Measured properties

Measurements on Mg0.4Al2.4O4 (Fd-3m, spinel) yield a unit cell of a = 7.98 Å.

Measurements on CdFeSnS4 (cubic) yield a unit cell of a = 10.61 Å.

Measurements on PtP2 (powder) yield a unit cell of a = 5.7 Å.

By experiment, one obtains for EuTe (Fm-3m, rock salt, undoped, insulating) a unit cell of a = 6.6 Å.

Measurements on K2S (cF12) yield a unit cell of a = 7.4 Å.

Measurements on W2N (Fm-3m, NaCl type) yield a unit cell of a = 4.12 Å.

By experiment, one obtains for Yb(PO3)3 (monoclinic C-form, Ic setting) a unit cell of a = 11.22 Å, b = 19.98 Å, c = 10 Å.

Measurements on K2PaF7 (monoclinic) yield a unit cell of b = 6.76 Å, c = 8.24 Å.

By experiment, one obtains for PbHfS3 (orthorhombic) a unit cell of c = 13.93 Å.

Measurements on NaLaMgWO6 (P4/nmm, double perovskite, tetragonal subcell, basic cell of modulated structure) yield a unit cell of a = 5.52 Å, c = 7.88 Å.

Measurements on Ba8.02Ga16.34Sn29.15Sb0.51 (I-43m, type-VIII clathrate, 300 K) yield a unit cell of a = 11.57 Å.

By experiment, one obtains for NpOS (tetragonal) a unit cell of a = 3.82 Å, c = 6.64 Å.

Measurements on VSe2 yield a unit cell of c = 6.05 Å.

By experiment, one obtains for VH (β, body-centred tetragonal) a unit cell of a = 3.02 Å, c = 3.36 Å.

Measurements on Am (β, cubic) yield a unit cell of a = 4.89 Å.

Measurements on LiBi (P4/mmm, CuAu (L1_0) type, room-temperature modification, 2-atom tetragonal cell) yield a unit cell of a = 3.37 Å, c = 4.26 Å.